Measured properties

Ne (solid, exciton absorption spectrum) by measurement -> band gap 21.4 eV
Si (cubic, 298 K) by measurement -> band gap 1.1 eV